Laboratory data

URh2Si2 (I4/mmm, ThCr2Si2 type) | measured | Néel temperature 137 K
VCl2 (P-3m1) | measured | Néel temperature 35.8 K
CePt4Ge10.1Sb1.9 (Im-3, skutterudite) | measured | Néel temperature 0.89 K
Dy (P63/mmc, hcp) | measured | Néel temperature 178.5 K
ErMnO3 (hexagonal, Mn3+ moment ordering) | measured | Néel temperature 79 K
CuFeO2 (delafossite, upper ordering temperature; commensurate ground state below 10.5 K) | measured | Néel temperature 14 K
GdPdSn | measured | Néel temperature 14.5 K
DyNi2B2C (commensurate antiferromagnetic order) | measured | Néel temperature 10.5 K